{"formula": "CsF (Fm-3m, NaCl structure, 150 K)", "source": "experimental", "linear thermal expansion coefficient [10⁻⁶/K]": 29}
{"formula": "Nb2Be17 (mean, 80-1800 F, 300 to 1255 K)", "source": "experimental", "linear thermal expansion coefficient [10⁻⁶/K]": 14}